Q: What refractive index has been measured for K2Mg(SO4)2(H2O)6 (at 486 nm, least principal value)?
A: 1.4649.

Task: give the experimental result for KHg(SCN)3 (at 589 nm, least principal value).
Answer: refractive index 1.73

Q: What refractive index has been measured for ZnFe2(AsO4)2(OH)2(H2O)4 (P21/c, at 589 nm, ojuelaite, least principal value)?
A: 1.696.

Task: give the experimental result for SiO2 (at 185.2 nm, quartz, along c, 291 K).
Answer: refractive index 1.6901

Task: give the experimental result for SiO2 (amorphous, at 400 nm, fused quartz, 297 K).
Answer: refractive index 1.4702

Q: What refractive index has been measured for ZrSiO4 (at 589 nm, zircon (high), greatest principal value)?
A: 1.987.

Q: What refractive index has been measured for SrCO3 (at 589 nm, least principal value, 298 K)?
A: 1.516.

Task: give the experimental result for CaCO3 (at 2000 nm, hexagonal, in the basal plane, 298 K).
Answer: refractive index 1.6249

Q: What refractive index has been measured for CdF2 (Fm-3m, at 589 nm, C1 (fluorite))?
A: 1.56.

Task: give the experimental result for Co (at 442 nm, in the basal plane).
Answer: refractive index 1.72

Task: give the experimental result for Na2H2P2O7(H2O)6 (at 535 nm, greatest principal value).
Answer: refractive index 1.4677

Task: give the experimental result for HIO3 (at 650 nm, α, greatest principal value).
Answer: refractive index 1.9812

Task: give the experimental result for NaCl (halite, visible).
Answer: refractive index 1.544

Task: give the experimental result for SiO2 (amorphous, at 159617 nm).
Answer: refractive index 1.9598

Q: What refractive index has been measured for CaHPO4 (at 589 nm, monetite, middle principal value)?
A: 1.615.

Q: What refractive index has been measured for GaAs (F-43m, zincblende)?
A: 3.25.

Task: give the experimental result for InP (at 248 nm).
Answer: refractive index 2.131

Task: give the experimental result for CsBr (at 2000 nm, 80 K).
Answer: refractive index 1.6863

Task: give the experimental result for LiAlSi2O6(H2O) (at 589 nm, bikitaite, least principal value).
Answer: refractive index 1.509

Task: give the experimental result for BaBr2(H2O)2 (monoclinic, anisotropic crystal).
Answer: refractive index 1.7266

Q: What refractive index has been measured for EuSe (Fm-3m, cubic, at 4f-5d absorption edge)?
A: 2.43.

Q: What refractive index has been measured for Al(OH)3 (at 589 nm, gibbsite, greatest principal value, 298 K)?
A: 1.587.

Q: What refractive index has been measured for KBr (at 10000 nm)?
A: 1.525.

Q: What refractive index has been measured for U6O17(H2O)10 (at 589 nm, ianthinite, middle principal value)?
A: 1.9.

Q: What refractive index has been measured for CaMgSi2O6 (C2/c, at 589 nm, diopside, synthetic, least principal value)?
A: 1.664.

Task: give the experimental result for TiO2 (P42/mnm, at 579 nm, rutile, in the basal plane, 298 K).
Answer: refractive index 2.6214

Task: give the experimental result for KH2PO4 (at 532 nm, along c).
Answer: refractive index 1.471

Q: What refractive index has been measured for CaTiSiO5 (C2/c, at 486.1 nm, titanite, least principal value)?
A: 1.9034.

Q: What refractive index has been measured for Na2Al12O19 (at 589 nm, hexagonal, in the basal plane)?
A: 1.67.

Q: What refractive index has been measured for Al2SiO5 (at 589 nm, sillimanite, single representative index of anisotropic mineral)?
A: 1.66.

Task: give the experimental result for Na1.6Li0.3Al10.7O17 (R-3m, film, β''-Al2O3 type, single-crystal film, along c).
Answer: refractive index 1.637

Task: give the experimental result for SiO2 (at 394 nm, hexagonal, along c, 291 K).
Answer: refractive index 1.568